(K0.6Na0.4Nb0.965Sb0.035O3)0.95(BaZrO3)0.02(Bi0.5K0.5HfO3)0.03 (ceramic, perovskite, R-T coexistence, 298 K) | measured | static permittivity 4200
Si (diamond structure, 298 K) | measured | static permittivity 11.9
SiO2 (P3121, hexagonal) | measured | static permittivity 4.6
Ba3MgNbSbO9 (at 6.7 GHz) | measured | static permittivity 16.3
NH4H2PO4 (tetragonal (-42m), along c) | measured | static permittivity 16
SiO2 (quartz, 298 K) | measured | static permittivity 4.44
LiTaO3 (0.02% Fe-doped) | measured | static permittivity 43
TlBr (table mostly at 300 K) | measured | static permittivity 29.8
CuI | measured | static permittivity 6.5
LiTaO3 (constant stress, in the basal plane, 298 K) | measured | static permittivity 51
KIO3 (P1, triclinic, at 2 MHz) | measured | static permittivity 16.9
BaTiO3 (ceramic, perovskite, tetragonal, clamped (constant strain), poled, along poling direction) | measured | static permittivity 1260